Experimental results

Task: give the experimental result for AgBr (Fm-3m, NaCl type, for Ag-Br).
Answer: bond length 2.87 Å

Q: What bond length has been measured for SbI3 (R-3, BiI3 type, for Sb-I)?
A: 2.87 Å.

Q: What bond length has been measured for Ca2Fe2O5 (Pnma, tetrahedral Fe(2) site, shortest, for Fe-O)?
A: 1.844 Å.

Task: give the experimental result for ErBO3 (C2/c, π, pseudowollastonite type, mean of eight bonds, Er1 site, for Er-O, 293 K).
Answer: bond length 2.364 Å

Q: What bond length has been measured for Na2HP3O9 (P-1, triclinic, for O-H)?
A: 0.86 Å.

Task: give the experimental result for Nb3Te4 (P63/m, Nb3Te4 type, for Nb-Nb).
Answer: bond length 2.97 Å

Task: give the experimental result for CdTe (for Cd-Te).
Answer: bond length 2.805 Å

Q: What bond length has been measured for Sb (trigonal, for Sb-Sb, 298 K)?
A: 2.9 Å.

Q: What bond length has been measured for Ti (Im-3m, β, bcc, high-temperature phase, above 882 C, for Ti-Ti)?
A: 2.881 Å.

Task: give the experimental result for Cu(H2O)4(UO2HGeO4)2(H2O)2 (C2/m, shortest Cu-water distance, for Cu-O).
Answer: bond length 1.94 Å

Task: give the experimental result for FeGe2 (amorphous, film, Ge edge, fit assuming only Fe neighbours, for Fe-Ge, 77 K).
Answer: bond length 2.4 Å

Task: give the experimental result for YFe2 (Fd-3m, C15 Laves, for Fe-Fe).
Answer: bond length 2.6 Å